BaFe12O19 (approximate, sintered ferrite magnets) by measurement -> Curie temperature 450 °C
BaFe11.5Cu0.25Si0.25O19 (P63/mmc, ceramic, M-type hexagonal ferrite) by measurement -> Curie temperature 439 °C
FeOOH (δ, feroxyhyte, approximate) by measurement -> Curie temperature 180 °C
Fe0.513Co0.487 (approximate, nominal Fe-50 wt% Co) by measurement -> Curie temperature 980 °C
MnBi (film, approximate; phase transition occurs) by measurement -> Curie temperature 360 °C
Ni (purity above 98%) by measurement -> Curie temperature 354 °C
Fe2O3 (maghemite, approximate) by measurement -> Curie temperature 600 °C
Fe7S8 (4C pyrrhotite, monoclinic) by measurement -> Curie temperature 325 °C
Ni49.3Mn29.9Ga20.8 by measurement -> Curie temperature 92 °C
Fe60Al25Cr15 (Fm-3m, D03, approximate, annealed 48 h at 475 C) by measurement -> Curie temperature 150 °C
(NiO)0.300(ZnO)0.198(Fe2O3)0.502 (ceramic, hot-pressed) by measurement -> Curie temperature 350 °C
Fe3C by measurement -> Curie temperature 200 °C
Ca2CrWO6 (perovskite) by measurement -> Curie temperature -130 °C
Mn0.79Zn0.21Fe2O4 (ceramic, spinel) by measurement -> Curie temperature 210 °C
CoPt by measurement -> Curie temperature 550 °C
SrFe12O19 (commercial permanent magnet) by measurement -> Curie temperature 450 °C
Ni0.892Zn0.108 by measurement -> Curie temperature 157 °C
PbFe12O19 (M-type hexaferrite) by measurement -> Curie temperature 452 °C
Ba2FeReO6 (ordered perovskite) by measurement -> Curie temperature 43 °C
Mg0.6Fe2.4O4 (spinel) by measurement -> Curie temperature 530 °C
FeCoNiMn0.25Al0.25 (polycrystal, fcc, annealed) by measurement -> Curie temperature 812 °C
Fe (bcc, approximate, A2 magnetic transformation) by measurement -> Curie temperature 775 °C
(MgO)0.356(MnO)0.341(Fe2O3)0.303 (ceramic, sintered at 1300 C, quenched from 1200 C) by measurement -> Curie temperature 203 °C
CoCr2O4 by measurement -> Curie temperature -175 °C
Fe0.942Si0.058 by measurement -> Curie temperature 757 °C
Fe0.65Ni0.35 (fcc, Invar, 36 wt% Ni) by measurement -> Curie temperature 232 °C
Ca2FeReO6 (perovskite) by measurement -> Curie temperature 265 °C
NiFe0.5In1.5O4 (slowly cooled from 1400 C) by measurement -> Curie temperature -145 °C
MgFe2O4 (magnesioferrite) by measurement -> Curie temperature 440 °C
CrO2 (P42/mnm, rutile) by measurement -> Curie temperature 120 °C
BaZnFe17O27 (W-type) by measurement -> Curie temperature 430 °C
PtCo (permanent magnet material) by measurement -> Curie temperature 510 °C